Values from experiment

AgGaGe2Se6 (orthorhombic) by measurement -> unit cell c = 7.142 Å
Ga1.4In0.6Se3 (P63mc, wurtzite) by measurement -> unit cell a = 3.94 Å, c = 6.43 Å